[experimental] CaCO3 (R-3c, calcite, in the basal plane, 273.2 K): thermal conductivity = 0.0429 W/(cm K)
[experimental] Si (high-purity specimen, 600 K): thermal conductivity = 0.619 W/(cm K)
[experimental] CdTe (F-43m, zincblende): thermal conductivity = 0.06 W/(cm K)
[experimental] S (rhombic, 300 K): thermal conductivity = 0.0027 W/(cm K)